Laboratory data

In the laboratory, Al2O3 (refractory material, 873.2 K) shows a thermal conductivity of 9.2 W/(m K).
In the laboratory, In (293 K) shows a thermal conductivity of 82 W/(m K).
In the laboratory, K (273 K) shows a thermal conductivity of 98 W/(m K).
According to lab measurements, Si3N4 (ceramic, hot-pressed, 1 wt% magnesia additive, 298 K) has a thermal conductivity of 32 W/(m K).